Measured properties

Measurements on Al (electrical conductivity, 298 K) yield a resistivity of 2.65 μΩ cm.
By experiment, one obtains for Ni (amorphous, film, metastable amorphous film, approximate value, 298 K) a resistivity of 100 μΩ cm.